Values from experiment

Mo3Al2C (P4132, polycrystal, β-Mn type, Birch equation of state fit, 298 K) by measurement -> bulk modulus 221 GPa
Se (hexagonal, 298 K) by measurement -> bulk modulus 9.1 GPa
GaN (hexagonal, Voigt average of measured single-crystal stiffnesses) by measurement -> bulk modulus 193 GPa
MgSiO3 (Pnma, perovskite, adiabatic, 298 K) by measurement -> bulk modulus 246.4 GPa
Ta (Im-3m, bcc) by measurement -> bulk modulus 191 GPa
Co (Fm-3m, fcc) by measurement -> bulk modulus 187 GPa
Mg (polycrystal, 293 K) by measurement -> bulk modulus 36 GPa
Ru (P63/mmc, hcp) by measurement -> bulk modulus 303 GPa
Ar (fcc, isothermal) by measurement -> bulk modulus 2.5 GPa
Pb (fcc, adiabatic) by measurement -> bulk modulus 43.4 GPa
Fe80B20 (amorphous) by measurement -> bulk modulus 140 GPa
CsI by measurement -> bulk modulus 12.77 GPa